Sb (grey) | measured | density 6.7 g/cm³
Co2O3 (given as specific gravity) | measured | density 5.18 g/cm³
S (beta (monoclinic)) | measured | density 1.958 g/cm³
CdS (P63mc, greenockite (wurtzite type)) | measured | density 4.772 g/cm³
CaB2Si2O8 (Pnma, danburite, usual value for natural mineral) | measured | density 3 g/cm³
Mg2SnS4 (orthorhombic, calculated from X-ray cell) | measured | density 3.237 g/cm³
Ta (0 K) | measured | density 16.696 g/cm³
ThB6 (cubic) | measured | density 6.99 g/cm³
Al (99.0% purity, 298 K) | measured | density 2.7 g/cm³
KCl (cubic, 200 K) | measured | density 2.0063 g/cm³
Al2O3 (hexagonal) | measured | density 4 g/cm³
Pb2O(OH)2 | measured | density 7.59 g/cm³